Experimental results

Au (Fm-3m, fcc) by measurement -> Poisson's ratio 0.42